Laboratory data

- SiC: Young's modulus (measured) 427 GPa
- Al2O3 (ceramic, sintered commercial grade, density 3.75 g/cm3, not fully dense, 298 K): Young's modulus (measured) 330 GPa
- Nb: Young's modulus (measured) 107.87 GPa
- Zr: Young's modulus (measured) 86 GPa
- LiYF4 (laser crystal, rare-earth-doped): Young's modulus (measured) 77 GPa
- Cu (polycrystal, quarter hard, 77 K): Young's modulus (measured) 150 GPa
- Ti (polycrystal): Young's modulus (measured) 113.76 GPa
- MoS2 (suspended 5-layer sheet, in the basal plane): Young's modulus (measured) 330 GPa
- Cu (whisker, along whisker axis): Young's modulus (measured) 124 GPa
- Cu (293 K): Young's modulus (measured) 115.2 GPa
- Zn (P63/mmc, hcp): Young's modulus (measured) 103 GPa
- Si (derived from single-crystal elastic constants, along [111]): Young's modulus (measured) 187.5 GPa
- BeO (ceramic, α, ~99% pure): Young's modulus (measured) 386 GPa
- Li0.12Na0.88TaO3 (Pnma, ceramic, orthorhombic perovskite, rapidly quenched, textured): Young's modulus (measured) 186.9 GPa
- SiO2 (quartz, along c): Young's modulus (measured) 97 GPa
- Co (polycrystal, hcp): Young's modulus (measured) 215.2 GPa
- ZrO2 (ceramic, sintered): Young's modulus (measured) 185 GPa
- Mo (polycrystal, commercial wire): Young's modulus (measured) 310 GPa
- Ag (polycrystal, tape annealed at 700 C, {100}<001> texture, 77 K): Young's modulus (measured) 91 GPa
- Pb (fcc): Young's modulus (measured) 21 GPa
- U (polycrystal, cast uranium): Young's modulus (measured) 172 GPa
- Rh (fcc, 293 K): Young's modulus (measured) 379 GPa
- Si (film, undoped LPCVD polysilicon, 50 nm indentation depth): Young's modulus (measured) 167 GPa
- LiYF4 (I41/a, scheelite, Nd-doped): Young's modulus (measured) 75 GPa